Na6Mo5P2O23(H2O)14 (P212121) | lab-measured | density 2.6 g/cm³
Be(OH)2 (298 K) | lab-measured | density 1.9 g/cm³
Ag (extrapolated to 0 K, 0 K) | lab-measured | density 11 g/cm³
TaB2 (hexagonal) | lab-measured | density 13 g/cm³
Mg2Al4Si5O18 (P6/mcc, hexagonal, dimorph of cordierite, synthetic) | lab-measured | density 2.5 g/cm³
Gd3Sc2Ga3O12 (garnet) | lab-measured | density 6.5 g/cm³
BN (α) | lab-measured | density 2.2 g/cm³
Na3AlH6 | lab-measured | density 1.4 g/cm³
CaF2 (Fm-3m, fluorite, specific gravity, 298 K) | lab-measured | density 3.2 g/cm³
CdS (greenockite, synthetic) | lab-measured | density 4.8 g/cm³
TiB2 (ceramic, bulk ceramic) | lab-measured | density 4.5 g/cm³
BN (cubic, listed as specific gravity) | lab-measured | density 3.5 g/cm³
FeTiO3 (R-3, ilmenite, theoretical (X-ray) density) | lab-measured | density 4.8 g/cm³
ZrSiO4 (I41/amd, zircon) | lab-measured | density 4.7 g/cm³
ZrSiO4 (zircon, from specific gravity) | lab-measured | density 4.7 g/cm³
LaSi2 (tetragonal) | lab-measured | density 5 g/cm³